Laboratory data

formula & method & activation energy of ionic conduction [eV] \\
\hline
Ag2Se (α, high-temperature phase, above 133 C, for Ag) & experiment & 0.1 \\
Mg0.35(Zr0.85Nb0.15)2(PO4)3 (for Mg) & experiment & 1.2 \\
NaAl11O17 (β-Al2O3, for Na) & experiment & 0.13 \\
KI (intrinsic, cation vacancies, for K) & experiment & 1.5 \\
La10Si5.8Fe0.2O26.9 (P63/m, apatite, for O, 873 to 1073 K) & experiment & 0.78 \\
Li10SnP2S12 (for Li) & experiment & 0.31 \\
HClO4(H2O)5.5 (solid, below 120 K, apparent value, deviates from Arrhenius (proton tunnelling), for H) & experiment & 0.25 \\
(CeO2)0.99(Y2O3)0.01 (ceramic, grain bulk, oxygen pressure 10^5 Pa, for O) & experiment & 0.7 \\